Measured properties

By experiment, one obtains for ZnS (Raytheon standard grade, 296 K) a thermal conductivity of 17 W/(m K).
By experiment, one obtains for SiO2 (quartz, along c, 298 K) a thermal conductivity of 13 W/(m K).
Measurements on Be (703 K) yield a thermal conductivity of 106 W/(m K).
By experiment, one obtains for Pb (298 K) a thermal conductivity of 35 W/(m K).